Measured properties

When SiO2 (at 589 nm, tridymite M (monoclinic), synthetic, least principal value) is measured, the refractive index is 1.469.

When NaOCN (R3m, at 589 nm, F5_1 type, along c) is measured, the refractive index is 1.627.

When LiTaO3 (at 633 nm, 3m, in the basal plane) is measured, the refractive index is 2.176.

When AgGaS2 (I-42d, at 525 nm, along c) is measured, the refractive index is 2.6239.

Researchers measured Li(N2H5)BeF4 (at 1064 nm, greatest principal value) and found that its refractive index is 1.4005.

When KAl2(AlSi3)O10(OH)2 (at 589 nm, muscovite, single value) is measured, the refractive index is 1.6.

Researchers measured CaMn(SiO3)2(OH)(H2O)2 (at 589 nm, ruizite, greatest principal value) and found that its refractive index is 1.734.

When CuI (at 589 nm, marshite, cubic) is measured, the refractive index is 2.346.

When ZnS (F-43m, at 671 nm, sphalerite) is measured, the refractive index is 2.341.

Researchers measured Ca(OH)2 (P-3m1, at 589 nm, portlandite, in the basal plane) and found that its refractive index is 1.575.

When YAlO3 (perovskite, Ce-doped) is measured, the refractive index is 1.95.

Researchers measured BaSO4 (Pnma, at 589 nm, baryte, natural, about 4% Sr and 2% Ca, least principal value) and found that its refractive index is 1.635.

When Tl2Cu(SO4)2(H2O)6 (at 589 nm, least principal value) is measured, the refractive index is 1.5996.

When KAlSi2O6 (at 589 nm, leucite, both rays, to two decimals) is measured, the refractive index is 1.51.

Researchers measured MgSO4(H2O)5 (P-1, at 589 nm, pentahydrite, least principal value) and found that its refractive index is 1.495.

Researchers measured Ca4Al6SO16 (cubic) and found that its refractive index is 1.568.